Laboratory data

## InP (p-type)
Measured results
Schottky barrier for holes: 0.77 eV